Values from experiment

In the laboratory, Pb4SeBr6 (orthorhombic) shows a unit cell of a = 4.361 Å, b = 15.78 Å, c = 9.72 Å.
In the laboratory, La2CuO4 (orthorhombic) shows a unit cell of a = 5.375 Å, b = 13.156 Å, c = 5.409 Å.
In the laboratory, Ni2SiO4 (olivine, 297 K) shows a unit cell of a = 4.727 Å, b = 10.118 Å, c = 5.91 Å.
According to lab measurements, HoCuSn (P63/mmc, CaIn2 type) has a unit cell of a = 4.499 Å, c = 7.229 Å.
In the laboratory, Np (γ, cI2, above 577 °C) shows a unit cell of a = 3.52 Å.
In the laboratory, Nd2Zr2O7 (Fd-3m, powder, pyrochlore) shows a unit cell of a = 10.623 Å.
According to lab measurements, (NH4)4Mo8O26(H2O)4 (triclinic) has a unit cell of c = 7.881 Å.
According to lab measurements, C (Fd-3m, diamond, natural diamond) has a unit cell of a = 3.567 Å.